| Compound | Eg (eV) |
|---|---|
| RhSc | 0 |
| Rh₄Sc₅Si₁₀ | 0 |